Measured properties

Experiments find that Bi (average over several experimental determinations) has a work function of 4.4 eV. Experiments find that SrO (apparent, from Richardson plot) has a work function of 2.2 eV. Experiment gives CrB2 (probably effective work function) a work function of 3.36 eV. Experiments find that C has a work function of 4.7 eV. Experiments find that Ca (polycrystal) has a work function of 2.706 eV. Experiment gives Ni ((111) face) a work function of 5.2 eV. Experiments find that Au (measured in UHV) has a work function of 5.1 eV. Experiment gives Si (intrinsic) a work function of 4.85 eV.